When SiO2 (cristobalite (low-temperature form)) is measured, the standard entropy is 10.35 cal/(mol K).

When SiO2 (β, 298 K) is measured, the standard entropy is 10.06 cal/(mol K).

Researchers measured VC0.887 (S(298.15 K) - S(0 K), zero-point entropy not included, 298.15 K) and found that its standard entropy is 6.61 cal/(mol K).

When AgP2 (298 K) is measured, the standard entropy is 21 cal/(mol K).

When KAlSi3O8 (adularia, 298 K) is measured, the standard entropy is 51.4 cal/(mol K).

Researchers measured Ca2SiO4 (γ (calcium olivine), 298.15 K) and found that its standard entropy is 28.8 cal/(mol K).

When KNO3 (298.16 K) is measured, the standard entropy is 31.77 cal/(mol K).

Researchers measured BaCO3 (witherite, 298 K) and found that its standard entropy is 26.8 cal/(mol K).

When BeO (bromellite, 298 K) is measured, the standard entropy is 3.38 cal/(mol K).

When CoSO4 (298 K) is measured, the standard entropy is 28.2 cal/(mol K).

When ThS (298 K) is measured, the standard entropy is 16.68 cal/(mol K).

Researchers measured TiO2 (P42/mnm, rutile, 298.15 K) and found that its standard entropy is 12.04 cal/(mol K).

When NH4H2PO4 (298 K) is measured, the standard entropy is 36.3 cal/(mol K).

When Cd (α, 298 K) is measured, the standard entropy is 12.3 cal/(mol K).

Researchers measured La2S3 (298 K) and found that its standard entropy is 39.43 cal/(mol K).

Researchers measured Cu2O (298 K) and found that its standard entropy is 22.4 cal/(mol K).